Reported measurements

Sr(ClO3)2 (orthorhombic) by measurement -> density 3.1 g/cm³
MnSn(OH)6 (Pn-3) by measurement -> density 3.7 g/cm³